For NbRe, the band gap is zero.

PtNb is metallic, so its band gap is 0 eV.

Ba5Nb4O15 is known to have a band gap of 3.8 eV.

Niobium(IV) selenide is a metal (Eg = 0 eV).

Nb3Al2N is a metal, with no band gap.

The band gap of Zr0.25Nb0.75 is 0 eV, as it is metallic.